Table 6. Band gap of some solids
Material	Eg (eV)
iridium diphosphide	1.1
potassium pentadecaphosphide (KP15)	1.8